Experimental results

## AsI3 (for As-I)
Measured results
bond length: 2.6 Å

## Hf (α, hP2, for Hf-Hf, 298 K)
Measured results
bond length: 3.1 Å

## Cu12Sb4S13 (tetrahedrite, Cu(2) site, shortest, for Cu-S)
Measured results
bond length: 2.2 Å

## SO3 (P21/c, β (asbestos-like), shortest of three S-O distances, for S-O)
Measured results
bond length: 1.4 Å